{"formula": "Li2GeO3 (orthorhombic, 293 K)", "source": "measured", "elastic constant C23 [GPa]": 49}
{"formula": "U (orthorhombic, 298 K)", "source": "measured", "elastic constant C23 [GPa]": 108}
{"formula": "MgSiO3 (enstatite (orthorhombic pyroxene), 298 K)", "source": "measured", "elastic constant C23 [GPa]": 52.7}
{"formula": "ScAlO3 (orthorhombic perovskite, orthorhombic axes, Pbnm setting)", "source": "measured", "elastic constant C23 [GPa]": 198}
{"formula": "NH4LiSO4 (305.15 K)", "source": "measured", "elastic constant C23 [GPa]": 22.8}
{"formula": "Al2SiO5 (andalusite, 298 K)", "source": "measured", "elastic constant C23 [GPa]": 81.4}
{"formula": "Mg1.86Fe0.14SiO4 (olivine, 298 K)", "source": "measured", "elastic constant C23 [GPa]": 75.6}
{"formula": "LiCsSO4 (orthorhombic, 298 K)", "source": "measured", "elastic constant C23 [GPa]": 27}